[measured] SiC (P63mc, 4H): linear thermal expansion coefficient = 5 10⁻⁶/K
[measured] AlN (P63mc, wurtzite, 298 to 873 K): linear thermal expansion coefficient = 4.84 10⁻⁶/K
[measured] Si3N4 (ceramic, hot-pressed, mean coefficient, 773 K): linear thermal expansion coefficient = 2.6 10⁻⁶/K
[measured] CsF (Fm-3m, rocksalt, 293 K): linear thermal expansion coefficient = 33.9 10⁻⁶/K